Be3Al2Si6O18 (at 589 nm, beryl) | measured | birefringence 0.005
Al2SiO5 (sillimanite, average value for the natural mineral) | measured | birefringence 0.021
LiB3O5 (Pna21) | measured | birefringence 0.0399